Reported measurements

composition & method & Curie temperature [K] \\
\hline
Ba4Co2Fe36O60 (U-type hexaferrite) & experiment & 707 \\
Pr0.36Bi0.24Sr0.4MnO3 & experiment & 252 \\